| compound | density [g/cm³], lab-measured |
|---|---|
| Sm6NiGe2S14 (hexagonal, X-ray density from lattice parameters) | 5.228 |
| Yb (293 K) | 6.967 |